| Compound | Band-gap energy (eV) |
|---|---|
| diarsenic triselenide (As2Se3) | 2.1 |
| arsenic trioxide | 4.0 |